Values from experiment

Experiments find that MoO2 has a formation enthalpy of -588.2 kJ/mol.
Experiments find that N2H6(ClO4)2 (solid) has a formation enthalpy of -293.3 kJ/mol.
Experiment gives CoI2 (trigonal) a formation enthalpy of -96 kJ/mol.
Experiments find that CdSeO3 (298 K) has a formation enthalpy of -576.6 kJ/mol.
Experiments find that UBr3Cl (298.15 K) has a formation enthalpy of -852.3 kJ/mol.
Experiment gives Na2SeO4 a formation enthalpy of -1093.4 kJ/mol.
Experiment gives C (Fd-3m, diamond, 298 K) a formation enthalpy of 2.07 kJ/mol.
Experiments find that Rb2SeO4 (orthorhombic, 298 K) has a formation enthalpy of -1124 kJ/mol.
Experiment gives UO3(H2O) (Pbca, β, 298.15 K) a formation enthalpy of -1533.9 kJ/mol.
Experiments find that Be2SiO4 (298.15 K) has a formation enthalpy of -2149.3 kJ/mol.
Experiment gives K2CrO4 (298 K) a formation enthalpy of -1404 kJ/mol.
Experiments find that CaBr2 (orthorhombic) has a formation enthalpy of -674 kJ/mol.
Experiments find that W5Si3 (tetragonal) has a formation enthalpy of -135.2 kJ/mol.
Experiments find that TiO2 (I41/amd, anatase, 298 K) has a formation enthalpy of -933.03 kJ/mol.
Experiments find that Li2O (Fm-3m, anti-CaF2 type) has a formation enthalpy of -599.1 kJ/mol.
Experiment gives Ni3(AsO4)2 (298.15 K) a formation enthalpy of -1849.3 kJ/mol.
Experiments find that UO2Cl2(H2O)3 (298 K) has a formation enthalpy of -2164.8 kJ/mol.
Experiments find that NaBH4 (298 K) has a formation enthalpy of -188.6 kJ/mol.
Experiments find that Gd2O3 (B, 298 K) has a formation enthalpy of -1825.4 kJ/mol.
Experiments find that Hg2Cl2 (298 K) has a formation enthalpy of -264.9 kJ/mol.
Experiment gives Ca3Al2Si3O12 (grossular, 298.15 K) a formation enthalpy of -6636.3 kJ/mol.
Experiments find that PuF3 has a formation enthalpy of -1569 kJ/mol.
Experiment gives Fe(OH)3 (fresh precipitate, 298 K) a formation enthalpy of -822.99 kJ/mol.
Experiment gives MgTiO3 (298 K) a formation enthalpy of -1571.8 kJ/mol.